Reported measurements

compound	melting point (measured) [°C]
TeBr4	363
Pt0.647Ir0.353 (solidus temperature)	1899